[lab-measured] InAs (F-43m, sphalerite, 298.2 K): heat capacity = 47.8 J/(mol K)